Laboratory data

In the laboratory, Ag3Pb10Sb11S28 (owyheeite, orthorhombic) shows a density of 6.25 g/cm³.
According to lab measurements, ZnS (F-43m, sphalerite, approximate specific gravity of mineral) has a density of 4 g/cm³.
In the laboratory, Cu2Se (berzelianite (cubic), 443 K) shows a density of 6.835 g/cm³.
According to lab measurements, Ti (α hcp, 293 K) has a density of 4.5 g/cm³.
According to lab measurements, Ce2(SeO4)3 has a density of 4.46 g/cm³.
According to lab measurements, ZnS (F-43m, zincblende, 300 K) has a density of 4.09 g/cm³.
In the laboratory, Tl2TeO4 shows a density of 6.75 g/cm³.
In the laboratory, Ca2Mg5Si8O22(OH)2 (tremolite, natural gem material, Kenya) shows a density of 2.99 g/cm³.
In the laboratory, ThCl4 (orthorhombic) shows a density of 4.59 g/cm³.
In the laboratory, LiTaO3 shows a density of 7.3 g/cm³.
According to lab measurements, Mg1.8Fe0.2SiO4 (Pnma, olivine, 300 K) has a density of 3.353 g/cm³.
In the laboratory, PdAl2Cl8 (P21/c, directly measured density) shows a density of 2.35 g/cm³.